Laboratory data

B10H14 (monoclinic, pseudo-orthorhombic, P112/a setting, gamma = 90 deg is the monoclinic angle) was studied experimentally, and its unit cell equals a = 14.37 Å, b = 20.98 Å, c = 5.69 Å.
As measured, NaZnF3 (tetragonal perovskite, cell of 8 formula units) is found to have a unit cell of a = 7.76 Å.
WO3 (triclinic, polymorph stable at 233-290 K) was studied experimentally, and its unit cell equals a = 7.3 Å, b = 7.52 Å, c = 7.69 Å.
As measured, MoCo3 (P63/mmc, D0_19) is found to have a unit cell of a = 5.12 Å, c = 4.11 Å.